Laboratory data

When TiF3 (R-3c, 298.15 K) is measured, the heat capacity is 92 J/(mol K). When Cu(NO3)2(H2O)6 (298 K) is measured, the heat capacity is 415 J/(mol K).